Reported measurements

- Kr (solid, 4 K): density (experimental) 3.1 g/cm³
- K5P3O10 (298 K): density (experimental) 2.5 g/cm³
- As (amorphous, black): density (experimental) 4.9 g/cm³
- RhNiAs (P4/nmm, zaccariniite): density (experimental) 10 g/cm³
- MnSeO3(H2O)2 (P21/c, monoclinic): density (experimental) 3.1 g/cm³
- Pd (commercial purity): density (experimental) 12 g/cm³
- MgO (ceramic, approximate, 298 K): density (experimental) 3.5 g/cm³
- Pb2Rh3S2 (R-3m, rhodplumsite, calculated from cell): density (experimental) 9.7 g/cm³
- K2Mn3(AsO4)3 (C2/c, calculated from X-ray cell): density (experimental) 4.3 g/cm³
- CrB2 (ceramic, bulk density): density (experimental) 5.2 g/cm³
- Fe (Im-3m, α): density (experimental) 7.8 g/cm³
- Ni(OH)2 (P-3m1, β): density (experimental) 3.9 g/cm³
- Th0.9Ge2 (Cmmm, orthorhombic): density (experimental) 8.4 g/cm³
- NaCl (Fm-3m, halite): density (experimental) 2.1 g/cm³
- NaMgF3 (Pnma, neighborite, calculated from lattice constants): density (experimental) 3.1 g/cm³
- Mo2B (tetragonal): density (experimental) 9.3 g/cm³